| Material | E_g (eV) |
|---|---|
| Bi4O5I2 | 2.18 |
| I | 1.3 |